Experimental results

[experimental] AgHgSI (high-temperature modification, orthorhombic): unit cell = a = 7.73 Å
[experimental] Pt3Pb (A1 or L1_2): unit cell = a = 4.05 Å